Laboratory data

According to lab measurements, Na (enthalpy, from data near the melting point, for Na) has a vacancy formation energy of 8.2 kcal/mol.